By experiment, one obtains for NaCl (Fm-3m, NaCl type, for Na-Cl) a bond length of 2.8 Å.

Measurements on Ga2Te3 (defect ZnS type, for Ga-Te) yield a bond length of 2.5 Å.

By experiment, one obtains for XeF4 (P21/c, average, corrected for thermal motion, for Xe-F) a bond length of 1.9 Å.

By experiment, one obtains for NpTe (Fm-3m, NaCl type (B1), for Np-Te) a bond length of 3.1 Å.

Measurements on OsAs2 (loellingite, for As-As, 298 K) yield a bond length of 2.5 Å.

Measurements on LiI (Fm-3m, rock salt, for Li-I, 298 K) yield a bond length of 3 Å.

By experiment, one obtains for HoPd3S4 (Pm-3n, powder, NaPt3O4 type, for Pd-S) a bond length of 2.3 Å.

Measurements on La0.8Ca0.2Cr0.78Co0.1Cu0.12O3 (Cr-O2 bond, for Cr-O) yield a bond length of 2 Å.

By experiment, one obtains for EuOCl (P4/nmm, PbFCl type, for Eu-O) a bond length of 2.3 Å.

Measurements on DyFe3(BO3)4 (P3121, powder, Dy-O4, 11B-enriched, for Dy-O, 300 K) yield a bond length of 2.3 Å.

Measurements on Ho7FeI12 (R-3, shortest Ho-I, isolated Ho site, for Ho-I, 293 K) yield a bond length of 3 Å.

By experiment, one obtains for As4S4 (C2/c, alacranite (beta, high-temperature form), typical intramolecular value, for As-As) a bond length of 2.6 Å.

By experiment, one obtains for C (tetrahedral, for C-C) a bond length of 1.5 Å.

Measurements on CuSO4(H2O)5 (water 1, H2, for O-H) yield a bond length of 0.97 Å.

By experiment, one obtains for Yb3Al5O12 (Ia-3d, garnet, octahedral site, for Al-O) a bond length of 1.9 Å.

Measurements on TiO2 (P42/mnm, rutile, metal-metal distance along octahedral chain, for Ti-Ti) yield a bond length of 3 Å.

Measurements on YBa2Cu3O6.81 (Pmmm, orthorhombic, Cu(1)-O(1) bond, for Cu-O) yield a bond length of 1.8 Å.

Measurements on Tl2O3 (Mn2O3 type, mean M-O distance, six-coordinate metal, for Tl-O) yield a bond length of 2.3 Å.

Measurements on Na2Mo6Se6 (P63/m, Tl2Mo6Se6 type, within Mo3 triangle, for Mo-Mo) yield a bond length of 2.7 Å.

Measurements on USi2 (I41/amd, α, body-centered tetragonal, for Si-Si) yield a bond length of 2.3 Å.

By experiment, one obtains for Xe (Fm-3m, fcc, for Xe-Xe) a bond length of 4.3 Å.

Measurements on SiO2 (quartz, shorter of two Si-O bonds, for Si-O) yield a bond length of 1.6 Å.

Measurements on NaF (Fm-3m, rocksalt, for Na-F, 293 K) yield a bond length of 2.3 Å.

Measurements on Ca(BO2)2 (Pbcn, longest of three B-O distances, for B-O) yield a bond length of 1.4 Å.

By experiment, one obtains for MnS2 (Pa-3, pyrite, for Mn-S) a bond length of 2.6 Å.

Measurements on Ru (P63/mmc, hcp, for Ru-Ru) yield a bond length of 2.6 Å.

Measurements on Mg (for Mg-Mg) yield a bond length of 3.2 Å.

By experiment, one obtains for Tc (for Tc-Tc, 298 K) a bond length of 2.7 Å.

By experiment, one obtains for RbO3 (one of two inequivalent O-O bonds, for O-O) a bond length of 1.3 Å.

By experiment, one obtains for Si (powder, Si III (cI16), three neighbours, metastable phase retained after pressure release, for Si-Si) a bond length of 2.4 Å.

By experiment, one obtains for SnMo5O8 (P21/c, shortest of several distances, for Mo-Mo) a bond length of 2.6 Å.

Measurements on CaTa4O11 (P6322, shortest, Ca-O(1), for Ca-O) yield a bond length of 2.5 Å.